Experimental results

Task: give the experimental result for Ca0.95Eu0.05Bi2Nb2O9 (ceramic, Aurivillius, textured 92%, TGG).
Answer: ferroelectric Curie temperature 945 °C